Reported measurements

| compound | standard entropy [cal/(mol K)], experimental |
|---|---|
| AlN (298.15 K) | 4.8 |
| Lu2O3 (298 K) | 26 |
| Mo3Si (Pm-3n, A15, 298 K) | 24 |
| ZnF2 (298 K) | 18 |